formula	melting point (experimental) [°C]
Be2C (Fm-3m, CaF2 type)	2100